Q: What activation energy of diffusion has been measured for Cu (for Cu)?
A: 200 kJ/mol.

Task: give the experimental result for SiO2 (quartz, for O, 1143 to 1453 K).
Answer: activation energy of diffusion 195 kJ/mol

Q: What activation energy of diffusion has been measured for Ni0.99Sn0.01 (polycrystal, chemical interdiffusion, for Sn, 1223 to 1473 K)?
A: 259 kJ/mol.

Q: What activation energy of diffusion has been measured for Al (for Hg, 718 to 862 K)?
A: 142 kJ/mol.

Task: give the experimental result for Ni0.9037Ti0.0963 (polycrystal, for Ni, 1202 to 1501 K).
Answer: activation energy of diffusion 296 kJ/mol

Q: What activation energy of diffusion has been measured for Cu (for Pd, 1080 to 1328 K)?
A: 228 kJ/mol.

Task: give the experimental result for Te (for Te, along c, 578 to 673 K).
Answer: activation energy of diffusion 169 kJ/mol

Q: What activation energy of diffusion has been measured for Mg (hcp, for Mg)?
A: 135 kJ/mol.

Q: What activation energy of diffusion has been measured for Cu0.9719Ni0.0281 (polycrystal, for Ni, 1053 to 1310 K)?
A: 226 kJ/mol.

Task: give the experimental result for SiO2 (quartz, water diffusion, approximate value, for H2O).
Answer: activation energy of diffusion 123 kJ/mol

Q: What activation energy of diffusion has been measured for Mo0.05Ti0.95 (polycrystal, for U, 1173 to 1673 K)?
A: 206 kJ/mol.

Task: give the experimental result for Cr (Im-3m, bcc, for C).
Answer: activation energy of diffusion 111 kJ/mol

Task: give the experimental result for Ag0.9255Sn0.0745 (polycrystal, for Ag, 973 to 1123 K).
Answer: activation energy of diffusion 155 kJ/mol

Task: give the experimental result for Cu (for S, 1073 to 1273 K).
Answer: activation energy of diffusion 207 kJ/mol

Q: What activation energy of diffusion has been measured for Pd0.8Ag0.2 (dilute hydrogen, for H, 533 to 913 K)?
A: 22 kJ/mol.

Task: give the experimental result for Ta (for Ta, 1261 to 2893 K).
Answer: activation energy of diffusion 424 kJ/mol

Task: give the experimental result for Al (chemical diffusion, 0.03 at.% Be, for Be, 773 to 908 K).
Answer: activation energy of diffusion 180 kJ/mol

Task: give the experimental result for Fe (Im-3m, bcc, for C).
Answer: activation energy of diffusion 80 kJ/mol

Q: What activation energy of diffusion has been measured for ZrSiO4 (I41/amd, zircon, 3He, implanted, for He, in the basal plane)?
A: 146 kJ/mol.

Task: give the experimental result for Pd0.5Ag0.5 (dilute hydrogen, for H, 533 to 913 K).
Answer: activation energy of diffusion 34 kJ/mol

Q: What activation energy of diffusion has been measured for Zr (β, for N, 1193 to 1913 K)?
A: 128 kJ/mol.

Q: What activation energy of diffusion has been measured for Ti (polycrystal, β, first (high-Q) term of two-exponential fit, for V, 1173 to 1813 K)?
A: 258 kJ/mol.

Task: give the experimental result for Al0.2380Ni0.7620 (polycrystal, for Ni, 1273 to 1623 K).
Answer: activation energy of diffusion 306 kJ/mol

Task: give the experimental result for U (beta, for U, 963 to 1023 K).
Answer: activation energy of diffusion 176 kJ/mol